Laboratory data

Measurements on MnFe2O4 (cubic, 298 K) yield a formation enthalpy of -1230 kJ/mol.

Measurements on Hg2Br2 (tetragonal) yield a formation enthalpy of -207 kJ/mol.

Measurements on Ni2O3 (298 K) yield a formation enthalpy of -490 kJ/mol.

By experiment, one obtains for MnCO3 (298.15 K) a formation enthalpy of -889 kJ/mol.

By experiment, one obtains for KH2AsO4 (298 K) a formation enthalpy of -1180 kJ/mol.

By experiment, one obtains for NaH2PO4 (298 K) a formation enthalpy of -1540 kJ/mol.

By experiment, one obtains for CaMg(CO3)2 (dolomite, 298 K) a formation enthalpy of -2330 kJ/mol.

By experiment, one obtains for Pr2(SeO3)3(H2SeO3)(H2O)5 (298.15 K) a formation enthalpy of -4830 kJ/mol.